Values from experiment

Task: give the experimental result for Li (1s, for Li).
Answer: core-level binding energy 55.6 eV

Task: give the experimental result for TaN (Ta 4f, metallic TaN phase, for Ta).
Answer: core-level binding energy 22.4 eV

Task: give the experimental result for CsI (4p1/2, for Cs).
Answer: core-level binding energy 170.1 eV

Task: give the experimental result for Te (4d5/2, from valence band top, for Te).
Answer: core-level binding energy 40.4 eV

Q: What core-level binding energy has been measured for CuF2 (2p3/2, for Cu)?
A: 937 eV.

Q: What core-level binding energy has been measured for Sm2SrAl2O7 (powder, 3d5/2, for Sm)?
A: 1084.3 eV.

Q: What core-level binding energy has been measured for V2O5 (powder, V 2p3/2, V5+ component, for V)?
A: 517.3 eV.

Task: give the experimental result for TiO2 (film, anatase, 2p3/2, annealed in Ar at 550 C, mainly anatase with little rutile, for Ti).
Answer: core-level binding energy 458.8 eV

Q: What core-level binding energy has been measured for Li3NiMnCoO6 (layered, 2p3/2, Ni3+, for Ni)?
A: 855.5 eV.

Task: give the experimental result for ZnO (film, 2p3/2, PLD film on silicon, for Zn).
Answer: core-level binding energy 1022.2 eV

Task: give the experimental result for Ni (2p3/2, for Ni).
Answer: core-level binding energy 852.6 eV

Task: give the experimental result for Li2Si2O5 (polycrystal, monoclinic, O 1s, non-bridging oxygen, recovered after crystallization at 2.5 GPa, for O).
Answer: core-level binding energy 529.67 eV

Q: What core-level binding energy has been measured for NiO (film, 1s, approximate, in mixed tribofilm, for O)?
A: 530 eV.

Task: give the experimental result for La2O3 (La 3d5/2, for La).
Answer: core-level binding energy 833.7 eV

Q: What core-level binding energy has been measured for Fe2O3 (1s, in transfer film on steel, for O)?
A: 530.2 eV.

Q: What core-level binding energy has been measured for Yb (3s1/2, for Yb)?
A: 2397 eV.